| compound | density [g/cm³], lab-measured |
|---|---|
| BeAl2O4 (chrysoberyl) | 3.7 |
| B4C (ceramic, hot pressed) | 2.5 |
| MnSiO3 (rhodonite) | 3.7 |
| Be3Al2Si6O18 (beryl, synthetic emerald, approximate value) | 2.6 |
| LiH (isotopically enriched, 95% 6Li, 298 K) | 0.69 |
| Ca3Cr2(SiO4)3 (garnet) | 3.9 |
| HgI2 (tetragonal, X-ray density) | 6.4 |
| Ba3Sn2S7 (monoclinic) | 4.2 |
| NiO (Fm-3m, halite, calculated from molar volume) | 6.8 |
| Na3K6Ti2Al2Si8O26Cl3 (C2/m, altisite, measured specific gravity, natural) | 2.6 |
| Cu3ScSe3 (trigonal, Cu2Gd2/3Se2 type) | 6.3 |
| La (HCP) | 6.1 |
| KNH2 | 1.6 |
| Pd3Pb2Se2 (calculated from X-ray cell) | 10 |
| Pd0.472Cu0.528 | 11 |
| Pb (specific gravity) | 11 |